- MoGe2 (I4/mmm, β, MoSi2 type): density (lab-measured) 8.91 g/cm³
- Cr (film, electroplated hard chromium): density (lab-measured) 7.2 g/cm³
- KCrSnS4 (trigonal, calculated from X-ray cell, 115 K): density (lab-measured) 3.06 g/cm³
- P (white (alpha, phosphorus I), cubic, given as specific gravity): density (lab-measured) 1.8232 g/cm³
- MgHPO4(H2O)3 (Pbca, newberyite): density (lab-measured) 2.123 g/cm³
- Cu2S: density (lab-measured) 5.79 g/cm³
- Fe3Al2Si3O12 (Ia-3d, garnet, 298 K): density (lab-measured) 4.318 g/cm³
- RuSi (cubic): density (lab-measured) 8.246 g/cm³
- S (α orthorhombic): density (lab-measured) 2.06 g/cm³
- Fe (200 K): density (lab-measured) 7.8999 g/cm³
- Bi4TeS3 (gruenlingite): density (lab-measured) 8.08 g/cm³
- ZrSiO4: density (lab-measured) 4.68 g/cm³
- NiSi: density (lab-measured) 5.927 g/cm³
- CeSi2 (body-centred tetragonal): density (lab-measured) 5.31 g/cm³
- Zn3(PO4)2(H2O)4 (hopeite): density (lab-measured) 3.04 g/cm³
- AlF3(H2O)3 (298 K): density (lab-measured) 1.914 g/cm³
- Ag0.93Pt0.07 (12 wt% Pt): density (lab-measured) 11.23 g/cm³
- TbB12 (cubic, theoretical density): density (lab-measured) 4.54 g/cm³
- Ge0.33Se0.67 (amorphous): density (lab-measured) 4.268 g/cm³
- KF (Fm-3m, halite type, X-ray density): density (lab-measured) 2.53 g/cm³
- K2Ta2O3F6 (Pnma): density (lab-measured) 4.79 g/cm³
- Mg(NO3)2(H2O)6 (monoclinic, 298 K): density (lab-measured) 1.6363 g/cm³
- Ba3Co2Fe24O41 (Z-type, X-ray density): density (lab-measured) 5.35 g/cm³
- Al5(PO4)3(SO4)(OH)4(H2O)4 (kribergite, triclinic): density (lab-measured) 1.92 g/cm³